Experimental results

Task: give the experimental result for ZnYb2S4 (olivine type, along b).
Answer: unit cell b = 7.718 Å

Task: give the experimental result for Sn20.5As22I8 (F23, clathrate-I superstructure).
Answer: unit cell a = 22.184 Å

Task: give the experimental result for Ru2Y (P63/mmc, C14).
Answer: unit cell a = 5.256 Å, c = 8.792 Å

Q: What unit cell has been measured for LiCdP (F-43m, MgAgAs type)?
A: a = 6.1 Å.

Q: What unit cell has been measured for Nb2O5 (T, orthorhombic, superstructure cell with long b)?
A: c = 3.92 Å.

Q: What unit cell has been measured for LaNi4.5Al0.5H4.5?
A: a = 5.34 Å, c = 4.201 Å.

Task: give the experimental result for CuPb(SO4)(OH)2 (linarite).
Answer: unit cell b = 5.65 Å

Task: give the experimental result for LaFeO3 (powder, orthorhombic perovskite, mechanochemical, calcined at 500 °C, defective, La and Fe site occupancy 0.75).
Answer: unit cell a = 5.556 Å, b = 5.565 Å, c = 7.862 Å

Task: give the experimental result for Li2ThN2 (P-3).
Answer: unit cell a = 6.388 Å

Task: give the experimental result for Ag2HgSnSe4 (orthorhombic).
Answer: unit cell a = 8.494 Å

Task: give the experimental result for NaMnIn2(PO4)3 (monoclinic).
Answer: unit cell a = 12.282 Å, b = 12.948 Å, c = 6.552 Å

Q: What unit cell has been measured for CsI (Pm-3m, CsCl type)?
A: a = 4.55 Å.

Task: give the experimental result for Pb2Bi2S5 (cosalite).
Answer: unit cell c = 4.061 Å

Task: give the experimental result for Hf0.5Mo0.5C (Fm-3m, B1).
Answer: unit cell a = 4.45 Å

Task: give the experimental result for BeO.
Answer: unit cell a = 2.7 Å

Task: give the experimental result for InYbSe3 (cubic).
Answer: unit cell a = 11.375 Å

Q: What unit cell has been measured for BaTiSe3 (P63/mmc, 2H-BaNiO3 type)?
A: a = 7.054 Å, c = 6.033 Å.

Q: What unit cell has been measured for Fe (Im-3m, polycrystal, α, minor phase in annealed, nitrided NdFe11Ti alloy)?
A: a = 2.876 Å.

Task: give the experimental result for Na17Ca3MgTi4(Si2O7)2(PO4)6O3F5 (polyphite).
Answer: unit cell a = 5.412 Å, b = 7.079 Å, c = 26.56 Å

Q: What unit cell has been measured for Er3Al5O12 (Ia-3d, garnet)?
A: a = 11.98 Å.

Q: What unit cell has been measured for Pd2As (P-62m, β, Fe2P type (C22))?
A: a = 6.64 Å, c = 3.58 Å.

Task: give the experimental result for Li3Hg (cubic, cell of 16 atoms).
Answer: unit cell a = 6.548 Å

Task: give the experimental result for Zn2Hg2SF6 (cubic).
Answer: unit cell a = 10.78 Å

Task: give the experimental result for CuB2O4CuCl2(H2O)4.
Answer: unit cell a = 6.14 Å, c = 5.55 Å

Task: give the experimental result for NaAlBP2O7(OH)3 (monoclinic).
Answer: unit cell a = 10.497 Å, b = 7.993 Å, c = 9.077 Å

Task: give the experimental result for Ni0.74Ti0.24Fe2.02O4 (Fd-3m, polycrystal, spinel, 298 K).
Answer: unit cell a = 8.371 Å

Task: give the experimental result for EuCo2.5Ge1.5 (I4/mmm, BaAl4 type).
Answer: unit cell a = 4.035 Å, c = 9.746 Å

Task: give the experimental result for S4N4(SO3F)2.
Answer: unit cell a = 6.121 Å, b = 13.54 Å, c = 7.005 Å

Task: give the experimental result for ZrB2.
Answer: unit cell a = 3.167 Å, c = 3.529 Å

Q: What unit cell has been measured for Re (hex)?
A: a = 2.76 Å.

Q: What unit cell has been measured for MnZrF6 (ordered ReO3 type, cubic, 298 K)?
A: a = 8.162 Å.

Q: What unit cell has been measured for Mn0.44Ti0.51O (Fd-3m, spinel type)?
A: a = 8.67 Å.